formula	melting point (measured) [K]
Pd3Sn (fcc)	1601